BaThO3 (powder, perovskite superstructure, cubic cell, about doubled perovskite cell) by measurement -> unit cell a = 8.985 Å
CoAs2 (arsenopyrite, 298 K) by measurement -> unit cell c = 5.959 Å
Ta0.25V0.75 (Im-3m, A2) by measurement -> unit cell a = 3.111 Å
Na10NbGaAs6 (monoclinic, 200 K) by measurement -> unit cell a = 8.324 Å, b = 7.517 Å, c = 13.546 Å
BiSeBr (298 K) by measurement -> unit cell a = 8.18 Å, b = 10.47 Å, c = 4.11 Å
Hf2TlC (P63/mmc, M2AX (211 MAX phase)) by measurement -> unit cell a = 3.32 Å, c = 14.62 Å
CaRh2 (Fd-3m, MgCu2 type) by measurement -> unit cell a = 7.51 Å
SrCo0.2Al0.2Fe11.6O19 (P63/mmc, powder, M-type hexagonal, heated at 650 C, alpha-Fe2O3 also present, 298 K) by measurement -> unit cell a = 5.882 Å, c = 23.04 Å
Ca3Al2(SiO4)3 (grossular) by measurement -> unit cell a = 11.85 Å
Zn4Si2O7(OH)2(H2O) (hemimorphite) by measurement -> unit cell a = 8.37 Å, b = 10.719 Å, c = 5.12 Å
CaSm0.5Nb0.5O3 (monoclinic perovskite) by measurement -> unit cell a = 4.04 Å, b = 4.04 Å, c = 4.04 Å
MnS (P63mc, γ, wurtzite, 298 K) by measurement -> unit cell c = 6.438 Å